Reported measurements

In the laboratory, C (at 10600 nm, diamond) shows a refractive index of 2.381.
In the laboratory, SiO2 (at 1681 nm, quartz, in the basal plane) shows a refractive index of 1.53.
According to lab measurements, Na2Fe(SO4)2(H2O)4 (at 589 nm, greatest principal value) has a refractive index of 1.503.
In the laboratory, AlPO4(H2O)2 (at 589 nm, greatest principal value) shows a refractive index of 1.593.
According to lab measurements, TiO2 (amorphous, film, at 550 nm, reactive ion plated, 499 nm thick, 150 C substrate) has a refractive index of 2.521.
In the laboratory, Mg3B7O13Cl (at 589 nm, boracite, birefringent) shows a refractive index of 1.66.
In the laboratory, InP (F-43m, at 206.6 nm, zincblende) shows a refractive index of 1.336.
In the laboratory, K2Cr2O7 (P-1, at 589 nm, lopezite, middle principal value) shows a refractive index of 1.732.
In the laboratory, Zn2AsO4(OH) (at 589 nm, least principal value) shows a refractive index of 1.708.
According to lab measurements, PbSO4 (at 486 nm, anglesite, greatest principal value, 293 K) has a refractive index of 1.9126.
According to lab measurements, YPO4 (I41/amd, at 589 nm, xenotime, in the basal plane) has a refractive index of 1.721.
According to lab measurements, GaAs (near infrared) has a refractive index of 3.3737.
According to lab measurements, KNbO3 (at 633 nm, along c) has a refractive index of 2.1683.
According to lab measurements, KAlSi3O8 (at 687 nm, sanidine, least principal value) has a refractive index of 1.5167.
In the laboratory, K2Mg6(Al2Si6O20)F4 (at 589 nm, fluorophlogopite, middle principal value) shows a refractive index of 1.549.
In the laboratory, LiAlSi4O10 (at 589 nm, petalite, colourless gem stone, greatest principal value) shows a refractive index of 1.5199.
In the laboratory, Mg(OH)2 (at 589 nm, brucite) shows a refractive index of 1.581.
According to lab measurements, CaO (at 589.3 nm, 293 K) has a refractive index of 1.83.
According to lab measurements, KTaO3 (Pm-3m, cubic perovskite) has a refractive index of 2.24.
In the laboratory, KBr (at 500 nm, 298 K) shows a refractive index of 1.57.
In the laboratory, CaF2 (at 200 nm, cubic, 298 K) shows a refractive index of 1.495.
In the laboratory, Gd2(MoO4)3 (at 632.8 nm, orthorhombic, least principal value) shows a refractive index of 1.8385.
According to lab measurements, ZnSe (at 10000 nm) has a refractive index of 2.4065.
In the laboratory, Si3N4 (amorphous, film, reactively sputtered at 0.55 Pa, N/Si 1.42) shows a refractive index of 1.97.